{"formula": "ZnS (F-43m, sphalerite, 298 K)", "source": "lab-measured", "band gap [eV]": 3.54}
{"formula": "AlSb (zincblende, indirect, 0 K)", "source": "lab-measured", "band gap [eV]": 1.6}
{"formula": "KHgSbSe3 (orthorhombic)", "source": "lab-measured", "band gap [eV]": 1.85}
{"formula": "Ba5Nb4O15", "source": "lab-measured", "band gap [eV]": 3.8}
{"formula": "ZnTe", "source": "lab-measured", "band gap [eV]": 2.37}
{"formula": "LiGaO2 (orthorhombic)", "source": "lab-measured", "band gap [eV]": 5.6}
{"formula": "SnO2 (tetragonal)", "source": "lab-measured", "band gap [eV]": 3.7}
{"formula": "AlAs (extrapolated to 0 K, 0 K)", "source": "lab-measured", "band gap [eV]": 2.24}
{"formula": "Pb0.8Sn0.2Te (p-type, near-surface region, from extrapolation of capacitance curve, electrolyte capacitance-voltage, 300 K)", "source": "lab-measured", "band gap [eV]": 0.21}
{"formula": "Y3Fe5O12", "source": "lab-measured", "band gap [eV]": 2.8}
{"formula": "CuAl0.3Ga0.7Se2 (from A exciton series, wavelength-modulated reflectivity, 10 K)", "source": "lab-measured", "band gap [eV]": 2.01}
{"formula": "Rb3Sb (cubic, p-type)", "source": "lab-measured", "band gap [eV]": 1.0}
{"formula": "CuInSe2 (I-42d, chalcopyrite)", "source": "lab-measured", "band gap [eV]": 0.99}
{"formula": "Ga0.5In0.5P (film, direct, lattice-matched to GaAs)", "source": "lab-measured", "band gap [eV]": 1.9}
{"formula": "S (orthorhombic, indirect, optical absorption, 298 K)", "source": "lab-measured", "band gap [eV]": 2.9}
{"formula": "CdBr2", "source": "lab-measured", "band gap [eV]": 4.47}
{"formula": "Ho2S3 (monoclinic)", "source": "lab-measured", "band gap [eV]": 2.58}
{"formula": "Na3Sb", "source": "lab-measured", "band gap [eV]": 1.1}
{"formula": "Sb2Se3 (300 K)", "source": "lab-measured", "band gap [eV]": 1.2}
{"formula": "TiO2 (P42/mnm, rutile, direct, in the basal plane)", "source": "lab-measured", "band gap [eV]": 3.04}
{"formula": "TlS", "source": "lab-measured", "band gap [eV]": 0.9}
{"formula": "BiOCl (undoped)", "source": "lab-measured", "band gap [eV]": 3.21}
{"formula": "ZnO (ground-state structure, not zinc-blende; at Γ)", "source": "lab-measured", "band gap [eV]": 3.4}
{"formula": "InP (F-43m, sphalerite, 298 K)", "source": "lab-measured", "band gap [eV]": 1.27}